{"formula": "Cu (commercial purity, electrolytic tough pitch, 293 K)", "source": "measured", "linear thermal expansion coefficient [10⁻⁶/K]": 17}